Reported measurements

Experiment gives K2CO3 a melting point of 892 °C. Experiment gives ICl (β) a melting point of 13.92 °C. Experiment gives Na2HPO4(H2O)12 a melting point of 40 °C. Experiment gives ScBr3 (BiI3 type) a melting point of 970 °C.